Experimental results

composition, source, static permittivity
"Al2O3 (ceramic, α, at 1 GHz, 99.5% pure, bulk density 3.87 g/cm3, 298 K)", lab-measured, 9.7